Pd (300 K) was studied experimentally, and its density equals 12.038 g/cm³. As measured, BaAlFe11O19 (P63/mmc, powder, magnetoplumbite-type hexagonal, X-ray density, nominal composition) is found to have a density of 5.136 g/cm³. HgWO4 (monoclinic) was studied experimentally, and its density equals 9.212 g/cm³. As measured, Mg3(AsO4)2(H2O)22 is found to have a density of 1.788 g/cm³. Cu2(OH)AsO4 (Pnnm, olivenite) was studied experimentally, and its density equals 4.3 g/cm³. Cr2O3 (eskolaite, 299 K) was studied experimentally, and its density equals 5.245 g/cm³. As measured, Cu (fc cubic, 293 K) is found to have a density of 8.96 g/cm³. Ca6Fe2(SO4)2.4(B(OH)4)1.2(OH)12(H2O)25 (P31c, sturmanite, measured specific gravity) was studied experimentally, and its density equals 1.847 g/cm³. Fe(OH)2 (hexagonal, 298 K) was studied experimentally, and its density equals 3.4 g/cm³. As measured, Al2O3 (corundum (ruby), ruby, 0.05 wt% chromium oxide doping, 298 K) is found to have a density of 3.98 g/cm³. As measured, MgPtBr6(H2O)12 (trigonal) is found to have a density of 2.802 g/cm³. As measured, Ba6In2Ge2Te15 (monoclinic, X-ray density) is found to have a density of 5.81 g/cm³. Si (1273 K) was studied experimentally, and its density equals 2.306 g/cm³. As measured, HNO3(H2O)3 (solid, 194 K) is found to have a density of 1.583 g/cm³. K2Si4O9 (amorphous) was studied experimentally, and its density equals 2.387 g/cm³. TeO2 (Pbca, tellurite, specific gravity of mineral) was studied experimentally, and its density equals 5.9 g/cm³. As measured, CuCl (nantokite, calculated from X-ray cell) is found to have a density of 4.138 g/cm³. As measured, Ir (Fm-3m, fcc, 298 K) is found to have a density of 22.7 g/cm³. SiC0.33O1.33 (amorphous, polymer-derived, pyrolysed at 1200 C, under 1 wt% free carbon) was studied experimentally, and its density equals 2.28 g/cm³. ThO2 (Fm-3m, fluorite, 298 K) was studied experimentally, and its density equals 10.012 g/cm³. As measured, Zn(NH3)2Cl2 (orthorhombic) is found to have a density of 2.1 g/cm³. KGd(WO4)2 (wolframite type) was studied experimentally, and its density equals 7.27 g/cm³. As measured, SiO2 (α-tridymite (high, hexagonal), high-temperature form, stable 870-1470 C) is found to have a density of 2.23 g/cm³. Mg7Fe4O13(H2O)10 (muskoxite, measured specific gravity) was studied experimentally, and its density equals 3.15 g/cm³. Mg (polycrystal, microwave-sintered pellet) was studied experimentally, and its density equals 1.74 g/cm³. As measured, AgCl (Fm-3m, cerargyrite, calculated from the unit cell) is found to have a density of 5.55 g/cm³. As measured, PbFe12O19 (hexagonal ferrite) is found to have a density of 5.62 g/cm³. As measured, P (white, given as specific gravity) is found to have a density of 1.83 g/cm³. As measured, Ce2(SO4)3(H2O)8 is found to have a density of 2.89 g/cm³. As measured, Co (P63/mmc, hcp, 295 K) is found to have a density of 8.92 g/cm³. K2Te(S2O3)2 (P21/c, monoclinic) was studied experimentally, and its density equals 2.75 g/cm³. AgDySe2 (orthorhombic, AgErSe2 type) was studied experimentally, and its density equals 7.12 g/cm³.